Laboratory data

[lab-measured] Tb (standard enthalpy of atomisation): cohesive energy = 389 kJ/mol
[lab-measured] Er (enthalpy of atomization at room temperature, 298 K): cohesive energy = 317 kJ/mol
[lab-measured] Se (enthalpy of atomization at 298 K, from standard state, 298 K): cohesive energy = 227.2 kJ/mol
[lab-measured] Sn (enthalpy of atomization at room temperature, 298 K): cohesive energy = 302 kJ/mol
[lab-measured] Ga (atomisation enthalpy): cohesive energy = 277 kJ/mol
[lab-measured] Ba (sublimation enthalpy): cohesive energy = 180 kJ/mol
[lab-measured] Ir (enthalpy of formation of monatomic gas): cohesive energy = 669 kJ/mol
[lab-measured] CaO (atomization energy of the solid, per formula unit): cohesive energy = 1061 kJ/mol